Measured properties

composition & method & magnetic order \\
\hline
Bi2CuO4 & experiment & antiferromagnetic \\
HoMo6S8 (Chevrel phase, below 0.65 K) & experiment & ferromagnetic \\
CrCl3 (bulk) & experiment & antiferromagnetic \\
MnS2 (pyrite) & experiment & antiferromagnetic \\
URhSi (collinear) & experiment & ferromagnetic \\
Eu(Pd0.75Au0.25)2Si2 & experiment & antiferromagnetic \\
MnS (β, hexagonal) & experiment & antiferromagnetic \\
Pr3Pd20Ge6 (Fm-3m, Cr23C6 type, Pr on 4a site, below 77 mK, for Pr) & experiment & antiferromagnetic \\
LuMn6Ge6 & experiment & antiferromagnetic \\
CrGeTe3 (R-3, bilayer) & experiment & ferromagnetic \\
Cd0.2Co0.95Ti0.15Fe1.7O4 (Fd-3m, spinel) & experiment & ferrimagnetic \\
Ni52Co3Fe18Ga27 (14M martensite) & experiment & ferromagnetic \\